Measured properties

| formula | melting point [°C], experimental |
|---|---|
| O3 (solid, ozone) | -192.7 |
| CaWO4 | 1600 |
| CsCl | 625 |
| Pt0.826Rh0.174 (solidus) | 1850 |
| CsFeF3 | 708 |
| CaF2 (Fm-3m, fluorite) | 1392 |
| XeFRuF6 (monoclinic) | 110 |
| SiC (P63mc, α (wurtzite)) | 2830 |
| ZnAl2O4 (Fd-3m, spinel) | 1952 |
| CrB2 | 2118 |
| CoI2(H2O)6 | 27 |
| Th2Bi | 1799 |
| Sn (bulk) | 232 |
| Re2Si (congruent) | 1810 |
| Na3VF6 (α) | 1045 |
| MnS (Fm-3m, α, rock-salt type) | 1610 |